Reported measurements

- TbMnO3 (Pnma): spontaneous polarisation (measured) 0.08 μC/cm²
- LiTaO3: spontaneous polarisation (measured) 50 μC/cm²
- PbZr0.54Ti0.46O3 (film, 350 nm film, high-temperature anneal, switched at 425 kV/cm, 423 K): spontaneous polarisation (measured) 10 μC/cm²
- Sr0.75Ba0.25Nb2O6 (tungsten bronze, maximum spontaneous polarisation): spontaneous polarisation (measured) 32 μC/cm²
- (NH4)2SO4 (221 K): spontaneous polarisation (measured) 0.62 μC/cm²
- LiCu2O2: spontaneous polarisation (measured) 0.0008 μC/cm²
- Ba6Ti2Nb8O30 (along c): spontaneous polarisation (measured) 22 μC/cm²
- LiH3(SeO3)2 (either room-temperature or maximum value): spontaneous polarisation (measured) 10 μC/cm²
- LiNbO3 (R3c, near-stoichiometric composition): spontaneous polarisation (measured) 62 μC/cm²
- LiNbO3 (R3c, near-stoichiometric composition, along c): spontaneous polarisation (measured) 62 μC/cm²
- PbZr0.52Ti0.48O3 (film, polycrystalline sputtered film, composition of target): spontaneous polarisation (measured) 22 μC/cm²
- Pb5Ge2SiO11: spontaneous polarisation (measured) 1.7 μC/cm²
- Ca2B6O11(H2O)5 (203 K): spontaneous polarisation (measured) 0.65 μC/cm²
- RbH2PO4 (along c, 90 K): spontaneous polarisation (measured) 5.6 μC/cm²
- BaTiO3 (P4mm): spontaneous polarisation (measured) 26 μC/cm²
- BaLi0.6Al1.4F1.2O2.8: spontaneous polarisation (measured) 0.15 μC/cm²
- Bi4Ti3O12 (Aurivillius, along a): spontaneous polarisation (measured) 50 μC/cm²
- Ba0.5Sr0.5Nb2O6 (doped with 1% La2O3, maximum (low-temperature saturation) value): spontaneous polarisation (measured) 32 μC/cm²
- PbZr0.4Ti0.6O3 (film, polarization charge from switching of epitaxial c-axis film, along c): spontaneous polarisation (measured) 65 μC/cm²
- NaH3(SeO3)2 (β): spontaneous polarisation (measured) 6.5 μC/cm²
- K4Fe(CN)6(H2O)3 (193 K): spontaneous polarisation (measured) 1.4 μC/cm²